| Material | Band gap (eV) |
|---|---|
| BaPb0.75Bi0.25O3 | 0 |
| Ga4Pb4GeS12 | 2.35 |